Measured properties

formula & method & bond length [Å] \\
\hline
Hg2SiF6(H2O)2 (for Hg-O) & experiment & 2.2 \\
Cs2UO2Br4 (uranyl U=O bond, for U-O) & experiment & 1.69 \\